When SiC (P63mc, 6H, acceptor, one of several levels listed, for Ga) is measured, the defect level above the valence band is 0.333 eV.
Researchers measured Ge (acceptor, substitutional, ionisation energy, for Al) and found that its defect level above the valence band is 0.01 eV.